Reported measurements

As measured, CoO (initial heat, slow chemisorption, for N2O) is found to have a heat of adsorption of 50 kcal/mol. As measured, Ni ((111) face, fcc, for NO) is found to have a heat of adsorption of 25 kcal/mol. As measured, Fe (gas phase, for C2H4) is found to have a heat of adsorption of 68 kcal/mol. Co (integral heat, almost independent of coverage, for CO) was studied experimentally, and its heat of adsorption equals 40 kcal/mol. As measured, Fe ((111) face, for N2, 298 K) is found to have a heat of adsorption of 50 kcal/mol. As measured, Nb (film, initial heat, for CO) is found to have a heat of adsorption of 123 kcal/mol. As measured, NiO (initial heat, slow chemisorption, for N2O) is found to have a heat of adsorption of 46 kcal/mol. Pt (Fm-3m, (111) face, fcc, for NO) was studied experimentally, and its heat of adsorption equals 27 kcal/mol. Rh (metal-atom bond strength, relative to free gas atom, for O) was studied experimentally, and its heat of adsorption equals 88 kcal/mol. Mo (film, zero coverage, evaporated film, for H2) was studied experimentally, and its heat of adsorption equals 40 kcal/mol. As measured, Fe (film, chemisorption, low coverage, for C2H4, 298 K) is found to have a heat of adsorption of 68 kcal/mol. CoCl2 (zero surface coverage, for 4-chloro-1-butene, 323 to 353 K) was studied experimentally, and its heat of adsorption equals 10.9 kcal/mol. Ni (chemisorption, for N2) was studied experimentally, and its heat of adsorption equals 10 kcal/mol. As measured, Ni (Fm-3m, (111) face, fcc, for CO) is found to have a heat of adsorption of 27 kcal/mol. As measured, Ni ((111) face, per H atom, relative to atomic H, 3-center site, for H) is found to have a heat of adsorption of 63 kcal/mol. NiO (initial heat, fast chemisorption, for CO2) was studied experimentally, and its heat of adsorption equals 28 kcal/mol.